Values from experiment

As measured, Y2Co17 (P63/mmc, Th2Ni17 type, 298 K) is found to have a saturation magnetisation of 1.3 T.
YCo11Ti (I4/mmm, ThMn12 type, spontaneous polarisation Js, 298 K) was studied experimentally, and its saturation magnetisation equals 0.93 T.
Fe (Im-3m, bcc, 293 K) was studied experimentally, and its saturation magnetisation equals 2.2 T.
As measured, Y3Fe4.5Ga0.5O12 (Ia-3d, polycrystal, garnet) is found to have a saturation magnetisation of 0.1 T.
As measured, CrBr3 (0 K) is found to have a saturation magnetisation of 0.34 T.
GdCo2 (Fd-3m, MgCu2 type, 298 K) was studied experimentally, and its saturation magnetisation equals 0.5 T.
As measured, Y1.6Ca1.4Fe3.9V0.7In0.4O12 (Ia-3d, ceramic, garnet) is found to have a saturation magnetisation of 0.09 T.
Gd2LuFe4.4Al0.6O12 (film, garnet) was studied experimentally, and its saturation magnetisation equals 0.019 T.
As measured, Y3Fe4.98Si0.02O12 (Ia-3d, garnet, 293 K) is found to have a saturation magnetisation of 0.17 T.
MgAl0.8Fe1.2O4 was studied experimentally, and its saturation magnetisation equals 0.0054 T.
As measured, BaFe12O19 (hexaferrite) is found to have a saturation magnetisation of 0.47 T.
As measured, Mn1.54Ga (P4/mmm, film, L1_0, on MgO (001), 300 K) is found to have a saturation magnetisation of 0.63 T.
Y3Fe5O12 (298 K) was studied experimentally, and its saturation magnetisation equals 0.18 T.
As measured, Fe (Im-3m, α, bcc, 293 K) is found to have a saturation magnetisation of 2.2 T.